NbS3 (P21/m)
Band gap: 0.38 eV

CuLaPbS3
Band gap: 1.5 eV